Experimental results

Q: What unit cell has been measured for Ni2RhS4 (Fd-3m, spinel)?
A: a = 9.6 Å.

Task: give the experimental result for PbZn(BP2O8(OH)) (triclinic).
Answer: unit cell a = 5.217 Å, b = 7.843 Å, c = 8.32 Å

Task: give the experimental result for In2O3 (hexagonal).
Answer: unit cell a = 5.487 Å, c = 14.51 Å

Task: give the experimental result for HfC0.97 (Fm-3m, NaCl type).
Answer: unit cell a = 4.639 Å

Q: What unit cell has been measured for CeB4 (tetragonal)?
A: a = 7.205 Å, c = 4.091 Å.

Q: What unit cell has been measured for PtSn (P63/mmc, niggliite)?
A: a = 4.1 Å, c = 5.432 Å.

Q: What unit cell has been measured for K2Ca2Al6Si6O24(H2O)10 (willhendersonite)?
A: a = 9.2 Å, b = 9.18 Å, c = 9.49 Å.

Task: give the experimental result for Mn65Ga21As14 (metastable hexagonal phase).
Answer: unit cell a = 4.063 Å, c = 5.045 Å

Task: give the experimental result for CoCl2(H2O)6 (CoCl2·6H2O type, 298 K).
Answer: unit cell a = 10.34 Å, b = 7.06 Å, c = 6.67 Å

Task: give the experimental result for B6As (R-3m, hexagonal).
Answer: unit cell a = 6.142 Å, c = 11.892 Å

Task: give the experimental result for Zn(NH3)4(BF4)2 (orthorhombic).
Answer: unit cell a = 10.523 Å, b = 7.892 Å, c = 13.354 Å

Task: give the experimental result for TlPb4Sb7As2S18 (boscardinite).
Answer: unit cell a = 8.102 Å